Laboratory data

| formula | Curie temperature [K], measured |
|---|---|
| UP0.67S0.33 | 118 |
| CoMnSb (CaF2 type) | 490 |
| Y3Fe5O12 (powder) | 570 |
| Mg0.5Zn0.5Fe2O4 (Fd-3m, ceramic, spinel) | 373 |
| Fe2(MoO4)3 (L-type ferrimagnetic ordering temperature) | 11.5 |
| BiMnO3 (film, strained epitaxial film on SrTiO3, 1 kOe field) | 100 |
| Ni75Al12Fe13 (Pm-3m, powder, L1_2 (γ'), ball-milled then reordered by annealing) | 725 |
| GdI2 | 290 |
| Er3Fe5O12 | 556 |
| Ho (antiferromagnetic above this, up to the Néel temperature) | 19 |
| La0.60Sr0.40Fe0.05Mn0.95O3 (perovskite, at 0.05 T) | 321 |
| Fe4(Fe(CN)6)3(H2O)15 (Prussian blue) | 5.6 |
| Gd0.24Cu0.76 (amorphous, film, approximate, M vs T at 10 kOe) | 53 |
| FeCo (bcc) | 1256 |
| LaFe11.4Si1.6 (Fm-3c, NaZn13 type) | 208 |
| Ni | 627.15 |